Measured properties

Sr2CaCu2O6 (I4/mmm, maximum Tc) by measurement -> superconducting temperature 70 K
IrSiY (C37 (Co2Si type)) by measurement -> superconducting temperature 2.7 K